compound & method & longitudinal speed of sound [km/s] \\
\hline
RbCl (Fm-3m, polycrystal, B1) & experiment & 3.09 \\
AlSb (F-43m, zincblende, along [110]) & experiment & 4.99 \\
BC2N (polycrystal, cubic, nanocrystalline) & experiment & 13.09 \\
Na (along [111], 210 K) & experiment & 3.58 \\
TiO2 (rutile, isotropic polycrystalline average) & experiment & 9.21 \\
TlGaSe2 (layered, along c, 298 K) & experiment & 2.63 \\
Mg1.9Fe0.1SiO4 (Pnma, olivine) & experiment & 8.422 \\
Pb (isotropic solid, 293 K) & experiment & 2.16 \\